Measured properties

compound & method & unit cell \\
\hline
AgGaSnSe4 (tetragonal) & experiment & a = 5.853 Å \\
KFe3(SO4)2(OH)6 (jarosite, synthetic) & experiment & a = 7.319 Å \\
Yb2Ni15B9 (298 K) & experiment & c = 11.201 Å \\
La1.95Ce0.05CuO4 (I4/mmm, film, T (K2NiF4 type), as-deposited film on SrTiO3(100), oxygen content not determined) & experiment & c = 13.14 Å \\
K2Ti(S2O7)3 (P-3) & experiment & a = 9.754 Å, c = 10.703 Å \\
Yb3Ru4Ge13 (Pm-3n, Pr3Rh4Sn13 type) & experiment & a = 8.921 Å \\
Zn3N2 (Ia-3) & experiment & a = 9.777 Å \\
ZnIn2Te4 (I-4, defect chalcopyrite, 298 K) & experiment & a = 6.122 Å, c = 12.24 Å \\